Measured properties

CrO2 (powder, tetragonal) | lab-measured | Curie temperature 127 °C
Fe7S8 (monoclinic pyrrhotite) | lab-measured | Curie temperature 325 °C
Ni | lab-measured | Curie temperature 340 °C
Co (Fm-3m, fcc (A1)) | lab-measured | Curie temperature 1140 °C